Laboratory data

Measurements on PbSO4 (II) yield a heat capacity of 24.9 cal/(mol K).
Measurements on BaSO4 (300 K) yield a heat capacity of 25.6 cal/(mol K).
Measurements on Hg(CN)2 (historical value, near room temperature) yield a heat capacity of 25.2 cal/(mol K).
By experiment, one obtains for CuSiO3(H2O) (constant value given for the temperature range, 293 to 323 K) a heat capacity of 29 cal/(mol K).
Measurements on Mg2TiO4 (298 K) yield a heat capacity of 30.75 cal/(mol K).
Measurements on Ca10(PO4)6(OH)2 (wet-prepared, calcined at 950 C, 298.16 K) yield a heat capacity of 184.07 cal/(mol K).
By experiment, one obtains for CaWO4 (mean over range, 292 to 322 K) a heat capacity of 27.9 cal/(mol K).
Measurements on K2Cr2O7 (289 to 371 K) yield a heat capacity of 55.7 cal/(mol K).
By experiment, one obtains for Fe2O3 (hematite, 298 K) a heat capacity of 25 cal/(mol K).
By experiment, one obtains for NaClO3 (301 K) a heat capacity of 23.87 cal/(mol K).
Measurements on Fe2N (293 K) yield a heat capacity of 16.8 cal/(mol K).
Measurements on Dy (hcp, 298 K) yield a heat capacity of 6.62 cal/(mol K).
By experiment, one obtains for CoSO4(H2O)7 (286 to 303 K) a heat capacity of 96 cal/(mol K).
By experiment, one obtains for MnTiO3 (R-3, MnTiO3 I, ilmenite, 298.15 K) a heat capacity of 23.93 cal/(mol K).
Measurements on AlF3 (298 K) yield a heat capacity of 17.96 cal/(mol K).
Measurements on (NH4)2HPO4 (298 K) yield a heat capacity of 43.5 cal/(mol K).
Measurements on TlBr (298.15 K) yield a heat capacity of 12.07 cal/(mol K).
Measurements on Mg2V2O7 (298 K) yield a heat capacity of 48.63 cal/(mol K).
By experiment, one obtains for Si (300 K) a heat capacity of 4.796 cal/(mol K).
Measurements on MnF2 (298.15 K) yield a heat capacity of 15.96 cal/(mol K).
By experiment, one obtains for CrCl3 (constant value given for the temperature range, 286 to 319 K) a heat capacity of 23 cal/(mol K).
Measurements on USb2 (powder, 298.15 K) yield a heat capacity of 19.16 cal/(mol K).
Measurements on Sb (rhombohedral, 293.2 K) yield a heat capacity of 6.073 cal/(mol K).
Measurements on Zr (298 K) yield a heat capacity of 6.2 cal/(mol K).
By experiment, one obtains for CrO3 (298 K) a heat capacity of 16.57 cal/(mol K).
By experiment, one obtains for Mn3O4 (I, 298 K) a heat capacity of 33.29 cal/(mol K).
By experiment, one obtains for Er2(SO4)3(H2O)8 (300 K) a heat capacity of 138.3 cal/(mol K).
By experiment, one obtains for Pb (mean over 0-100 C, 273 to 373 K) a heat capacity of 6.4 cal/(mol K).
Measurements on NdCl3(H2O)6 (298 K) yield a heat capacity of 86.25 cal/(mol K).
By experiment, one obtains for ZrN (298.15 K) a heat capacity of 9.65 cal/(mol K).
Measurements on NH4NO3 (α, 298 to 305.3 K) yield a heat capacity of 33.6 cal/(mol K).
Measurements on HgTe (298 K) yield a heat capacity of 13.097 cal/(mol K).